Experimental results

In the laboratory, GeS (B16 type) shows a unit cell of a = 10.449 Å, b = 3.653 Å, c = 4.306 Å.
In the laboratory, CsCl (bcc) shows a unit cell of a = 4.12 Å.
In the laboratory, NH4CrO3F (orthorhombic) shows a unit cell of a = 7.56 Å, b = 9.1 Å, c = 6.02 Å.
According to lab measurements, UAl8Fe4 (I4/mmm, ThMn12 type) has a unit cell of a = 8.749 Å.
In the laboratory, WC (P-6m2, hexagonal) shows a unit cell of a = 2.906 Å, c = 2.838 Å.
In the laboratory, SmRu4B4 (I41/acd, LuRu4B4 type) shows a unit cell of a = 7.482 Å, c = 15.049 Å.
According to lab measurements, SnS2 (P-3m1, CdI2 type) has a unit cell of a = 3.643 Å.
In the laboratory, CaFe2As2 (tetragonal) shows a unit cell of c = 11.73 Å.
In the laboratory, Cd3Pr (probably Fe3Al type (D0_3), originally reported as B32 structure) shows a unit cell of a = 7.2 Å.
According to lab measurements, Fe0.79Mg1.21Si2O6 (hypersthene (orthopyroxene)) has a unit cell of a = 18.313 Å, b = 8.912 Å, c = 5.21 Å.
According to lab measurements, Sr0.5Ba0.5Nb2O6 (film, film on MgO, with SrNb2O5 interlayer) has a unit cell of c = 3.964 Å.
According to lab measurements, PbO (litharge, tetragonal) has a unit cell of a = 3.976 Å, c = 5.023 Å.
According to lab measurements, Y2Si2O7 (yttrialite α) has a unit cell of a = 6.584 Å, b = 6.643 Å, c = 12.39 Å.
In the laboratory, Ne (Fm-3m, fcc, low temperature) shows a unit cell of a = 4.464 Å.
In the laboratory, Al10N8O3 (20H) shows a unit cell of a = 3.09 Å.
According to lab measurements, GeAs2 (orthorhombic GeAs2 type) has a unit cell of a = 14.76 Å.